MnPS3 (C2/m, Neel-type) | measured | magnetic order antiferromagnetic
MnI2 | measured | magnetic order antiferromagnetic
Er2Tb1Al1.1Fe3.9O12 (Ia-3d, garnet) | measured | magnetic order ferrimagnetic
FeCl2(H2O)2 | measured | magnetic order antiferromagnetic
Y1.3Gd1Yb0.7Ga0.9Fe4.1O12 (Ia-3d, garnet) | measured | magnetic order ferrimagnetic
Fe0.5V0.5 (bcc) | measured | magnetic order ferromagnetic
Nb12O29 | measured | magnetic order antiferromagnetic
Cu2MnAl (ordered β (Heusler)) | measured | magnetic order ferromagnetic
NaFe4Sb12 (Im-3, filled skutterudite, itinerant) | measured | magnetic order ferromagnetic
Mn1.90Cu0.10Sb (P4/nmm, Cu2Sb type, below exchange inversion, ferrimagnetic above) | measured | magnetic order antiferromagnetic
Rb2Co0.8Ni0.2F4 | measured | magnetic order antiferromagnetic
Fe5B2P (tetragonal) | measured | magnetic order ferromagnetic
Bi3Fe5O12 | measured | magnetic order ferrimagnetic
MnO (distorted NaCl type) | measured | magnetic order antiferromagnetic
ErBa2Cu3O6.9 (ordering of rare earth ions, oxygen content about 6.9) | measured | magnetic order antiferromagnetic
LaMnO3 (orthorhombic perovskite, ferromagnetic a-b planes coupled antiferromagnetically along c) | measured | magnetic order antiferromagnetic
FePt3 (ordered phase) | measured | magnetic order antiferromagnetic
TbPd2Sn | measured | magnetic order antiferromagnetic
CeB6 (Pm-3m, CaB6 type, two-Q structure, below 2.3 K) | measured | magnetic order antiferromagnetic
La2CuO4 (undoped parent phase) | measured | magnetic order antiferromagnetic
BaFe12O19 (M-type hexagonal ferrite) | measured | magnetic order ferrimagnetic
LaCoAsO (itinerant) | measured | magnetic order ferromagnetic
LaFeAsO (spin-density wave of Fe moments) | measured | magnetic order antiferromagnetic
UPtGa5 | measured | magnetic order antiferromagnetic
V2O3 (low-temperature insulating phase) | measured | magnetic order antiferromagnetic
Nd2Co12P7 (P-6, Zr2Fe12P7 type, ground state, Co and Nd sublattices antiparallel along c; ferromagnetic at higher temperature) | measured | magnetic order antiferromagnetic
TmAu2 (MoSi2 type) | measured | magnetic order antiferromagnetic
Fe2O3 (R-3c, hematite (α), below Morin transition at 264 K; weakly ferromagnetic above it) | measured | magnetic order antiferromagnetic
(Fe0.77Cr0.23)75P16B6Al3 (amorphous) | measured | magnetic order ferromagnetic
DyCo2B2 (I4/mmm, ThCr2Si2 type) | measured | magnetic order antiferromagnetic
GdCo2Si2 (I4/mmm, polycrystal, ThCr2Si2 type) | measured | magnetic order antiferromagnetic
KEr(MoO4)2 | measured | magnetic order antiferromagnetic